Measured properties

## Ca5Nb4O15 (ceramic, at 6.48 GHz)
Measured results
static permittivity: 32

## RbI (Fm-3m, rock salt)
Measured results
static permittivity: 4.94

## BaTiO3 (ceramic, poled ceramic, constant stress (unclamped), along c)
Measured results
static permittivity: 1700

## Al2O3 (ceramic, alumina, microwave frequencies)
Measured results
static permittivity: 9.8

## ZnS (polycrystal, static (0 Hz))
Measured results
static permittivity: 8.7

## Cu2O
Measured results
static permittivity: 7.11

## Al2O3 (amorphous)
Measured results
static permittivity: 9.3

## InN (P63mc, wurtzite, along c, 300 K)
Measured results
static permittivity: 14.4

## Pb3MgNb2O9 (film, perovskite, sol-gel film, far below bulk value)
Measured results
static permittivity: 1800

## Sr2Ce2Ti5O16 (ceramic, microwave frequency)
Measured results
static permittivity: 113

## Pb3O4
Measured results
static permittivity: 17.8

## LiNbO3 (small AC field, along b, 298 K)
Measured results
static permittivity: 84